Values from experiment

compound, source, Néel temperature [K]
DyAlO3 (orthorhombic perovskite), lab-measured, 3.5